Measured properties

CuGaS2 (I-42d, chalcopyrite) by measurement -> bulk modulus 97 GPa
Ta (from single-crystal elastic constants, 773 K) by measurement -> bulk modulus 184.3 GPa
Fe2SiO4 (Fd-3m, γ (spinel), isothermal, K' fixed at 4.0, 298 K) by measurement -> bulk modulus 212 GPa
RbBr (Fm-3m, rock salt, adiabatic, from single-crystal elastic constants, 295 K) by measurement -> bulk modulus 13.84 GPa
Al (isothermal, 300 K) by measurement -> bulk modulus 72.8 GPa
Mg0.24Fe0.72O (Fm-3m, halite) by measurement -> bulk modulus 151 GPa
Mg0.98Fe1.02SiO4 (Fd-3m, ringwoodite, adiabatic, hydrous with 0.70 wt% H2O, K' fixed at 4) by measurement -> bulk modulus 188 GPa
RbF (Fm-3m, NaCl structure, 298 K) by measurement -> bulk modulus 27.72 GPa
AlSb (4-coordinated) by measurement -> bulk modulus 57.3 GPa
Al2SiO5 (Pnma, sillimanite, adiabatic, Hill average from single-crystal elastic constants, 298 K) by measurement -> bulk modulus 171.37 GPa
TlBr by measurement -> bulk modulus 22.46 GPa
C (Fd-3m, diamond) by measurement -> bulk modulus 435 GPa
TiC (Fm-3m, rock salt, from stiffness constants) by measurement -> bulk modulus 242 GPa
Fe (isothermal, 298 K) by measurement -> bulk modulus 171.11 GPa
MgSiO3 (Pnma, perovskite, adiabatic, 298 K) by measurement -> bulk modulus 246 GPa
Na0.95Ba0.05Nb0.95Ti0.05O3 (Pmc21, powder, orthorhombic ferroelectric Pmc21, B' fixed at 4, 298 K) by measurement -> bulk modulus 164.5 GPa
Ti0.720Nb0.201Ta0.046Zr0.033 (Im-3m, β (bcc), composition converted from wt%) by measurement -> bulk modulus 111.1 GPa
Ca5(PO4)3F (fluorapatite) by measurement -> bulk modulus 98 GPa
N2 (Pa-3, α, low-temperature limit) by measurement -> bulk modulus 2.21 GPa
Ar (solid, isothermal, 70 K) by measurement -> bulk modulus 1.51 GPa
Cu0.959Zn0.041 (from single-crystal elastic constants, 300 K) by measurement -> bulk modulus 132.8 GPa
V (Im-3m, bcc) by measurement -> bulk modulus 155 GPa
RbBr (Fm-3m, NaCl structure) by measurement -> bulk modulus 13.24 GPa
Fe (α, 293 K) by measurement -> bulk modulus 172 GPa
NaAlSi3O8 (low albite) by measurement -> bulk modulus 55 GPa
MnO (Fm-3m, manganosite, isothermal) by measurement -> bulk modulus 148 GPa
YBa2Cu3O6.86 by measurement -> bulk modulus 118 GPa
KBr (adiabatic) by measurement -> bulk modulus 15 GPa
WC (P-6m2, α-WC) by measurement -> bulk modulus 443 GPa
PbSe (Fm-3m, clausthalite) by measurement -> bulk modulus 54 GPa
KCa2Nb3O10 (powder, orthorhombic layered perovskite, nonhydrostatic compression) by measurement -> bulk modulus 68.5 GPa
Ag (Fm-3m, fcc) by measurement -> bulk modulus 98.8 GPa